MgY2S4 is a semiconductor with a band gap of about 2.38 eV.

The valence and conduction bands of yttrium(III) phosphide are separated by approximately 1.0 eV.